- Er0.8Pr0.2 (polycrystal): Néel temperature (measured) 48.9 K
- CeS (Fm-3m, NaCl type): Néel temperature (measured) 8.3 K
- Tb (helical to paramagnetic transition): Néel temperature (measured) 230 K
- Mn3B4: Néel temperature (measured) 392 K